compound	melting point (experimental) [°C]
CaF2 (CaF2 type)	1420
Ca4Al6O12SO4 (ye'elimite)	1590
ZrC (Fm-3m, B1)	3400
PbSe (cubic)	1080
TiN (δ, at 47.4 at% N)	3290
RhGe (Pnma, MnP type)	1300
K (Im-3m, bcc)	64
PbMoO4	1060
AgMg3 (hexagonal, incongruent, peritectic)	492
ThO2 (thorianite)	3300
(NPCl2)6	92
LiBH4 (P63mc, hexagonal HT)	286
Tm2O3 (freezing point)	2340
Cu0.525Zn0.475 (Im-3m, β, A2 bcc, 47-48 at% Zn, midpoint of solidification range)	880
RbBrO3	430
S (orthorhombic)	113
BaZrO3	2690
Ti5Si3	2120
GaAs	1230
UO2 (Fm-3m, fluorite, stoichiometric)	2860
Li2Si2O5 (orthorhombic, incongruent)	1030
K3AlF6	1040
Ti3Sn	1670
Te	450